compound, source, zone-centre LO phonon [cm⁻¹]
"ZnO (P63mc, film, wurtzite, A1, five-layer nanocrystalline film)", measured, 577.9
"Zn0.97Mn0.03S (F-43m, zincblende, 300 K)", measured, 350
"CdS (P63mc, wurtzite, A1, along c)", measured, 306
"KBr (Fm-3m, rock-salt)", measured, 163
"ZnS (P63mc, wurtzite, E1)", measured, 350
"GaAs (substrate under epitaxial film, 300 K)", measured, 291
NaF, measured, 422
"Ge (diamond, bulk reference value, 298 K)", measured, 299
NaI, measured, 170
"KCl (Fm-3m, NaCl type)", measured, 214
"Hg0.29Cd0.71Te (film, CdTe-like LO mode of two-mode alloy, 77 K)", measured, 164.8
"CdTe (bulk, unstrained)", measured, 171
"BaF2 (Fm-3m, fluorite)", measured, 319
"GaAs (film, sputtered film on GaAs (001), 298 K)", measured, 291
"Si (Fd-3m, diamond, 290 K)", measured, 508
"SiC (F-43m, film, 3C, epitaxial film on 4H-SiC, 325 nm excitation, 300 K)", measured, 971
"BN (F-43m, cubic, zinc blende, 298 K)", measured, 1305
"InAs (F-43m, zincblende, 4.2 K)", measured, 243.3
"AlN (E1, ordinary ray, in the basal plane)", measured, 895
"InSb (approximate, at a few kelvin)", measured, 194
"GaN (F-43m, zincblende)", measured, 742
"CdS0.27Se0.73 (upper of two modes, polarization not determined)", measured, 283
"KBr (Fm-3m, NaCl structure, 90 K)", measured, 167
"AgI (β, E1, 80 K)", measured, 124